Experimental results

- TcP4 (r (orthorhombic), average, P atoms with two P neighbours, for P-P): bond length (measured) 2.214 Å
- Cr2GeC (P63/mmc, H-phase, for Cr-Ge): bond length (measured) 2.63 Å
- BN (hexagonal, for B-N): bond length (measured) 1.45 Å
- Ho2Si2O7 (RE Di B, mean over SiO4 tetrahedron, third Si site, for Si-O): bond length (measured) 1.63 Å